Reported measurements

Researchers measured ThCo5 (P6/mmm) and found that its magnetic order is ferromagnetic.
Researchers measured Ce2Sb and found that its magnetic order is antiferromagnetic.
When CrGeTe3 is measured, the magnetic order is ferromagnetic.
Researchers measured Li0.5Fe2.5O4 (Fd-3m, spinel) and found that its magnetic order is ferrimagnetic.
When Yb2O3 (cubic (C)) is measured, the magnetic order is antiferromagnetic.
Researchers measured FeO (Fm-3m, NaCl structure, sample is slightly iron-deficient) and found that its magnetic order is antiferromagnetic.
When (CrCl)LaNb2O7 is measured, the magnetic order is antiferromagnetic.
When LaFeO3 (G-type, weak ferromagnetism from spin canting) is measured, the magnetic order is antiferromagnetic.
When BiFeO3 (distorted cubic perovskite) is measured, the magnetic order is antiferromagnetic.
Researchers measured LaCu3Fe4O12 (Im-3, G-type, ground state) and found that its magnetic order is antiferromagnetic.
When CaV2O4 (calcium ferrite type) is measured, the magnetic order is antiferromagnetic.
When La0.7Sr0.3MnO3 (film, 3 nm epitaxial film on SrTiO3 (001)) is measured, the magnetic order is ferromagnetic.
When Pb4Fe2MnWO12 (perovskite) is measured, the magnetic order is ferrimagnetic.
When YMn2Ge2 (I4/mmm, polycrystal, ThCr2Si2 type) is measured, the magnetic order is antiferromagnetic.
Researchers measured Rb0.88Mn(Fe(CN)6)0.96(H2O)0.6 (LT phase) and found that its magnetic order is ferromagnetic.
When GdBe13 is measured, the magnetic order is antiferromagnetic.
When MnS (fcc cation lattice) is measured, the magnetic order is antiferromagnetic.
When Mn3Sn (hexagonal, non-collinear triangular) is measured, the magnetic order is antiferromagnetic.
When Pr0.8Ca0.2MnO3 is measured, the magnetic order is ferromagnetic.
Researchers measured FeO (wüstite, rhombohedrally distorted B1, low-temperature phase below the Neel point) and found that its magnetic order is antiferromagnetic.
Researchers measured MnTe (hexagonal layer Mn lattice) and found that its magnetic order is antiferromagnetic.
Researchers measured PrFe4As12 (Im-3, filled skutterudite) and found that its magnetic order is ferromagnetic.
When Ba2FeUO6 (Fm-3m) is measured, the magnetic order is ferrimagnetic.
When Fe0.675Al0.325 (Im-3m, A2, mechanically crushed, disordered, 298 K) is measured, the magnetic order is ferromagnetic.
Researchers measured CrI3 (R-3, BiI3 type) and found that its magnetic order is ferromagnetic.
Researchers measured CrBr3 (R-3, BiI3 type) and found that its magnetic order is ferromagnetic.
Researchers measured Co2MnGe and found that its magnetic order is ferromagnetic.
Researchers measured ScMnO3 (hexagonal) and found that its magnetic order is antiferromagnetic.
Researchers measured La2CuO4 (carefully reduced, oxygen excess much below 0.01) and found that its magnetic order is antiferromagnetic.
When CaCo2P2 (I4/mmm, powder, ThCr2Si2 type, collapsed tetragonal, commensurate A-type) is measured, the magnetic order is antiferromagnetic.
Researchers measured YbRh2Si2 and found that its magnetic order is antiferromagnetic.
Researchers measured YBaCo4O7 (Pna21, orthorhombic Pbn2_1) and found that its magnetic order is antiferromagnetic.